Measured properties

As measured, Y2O3 (approximate, 298 K) is found to have a static permittivity of 15.

As measured, ZnSe (cubic (-43m), unclamped) is found to have a static permittivity of 9.1.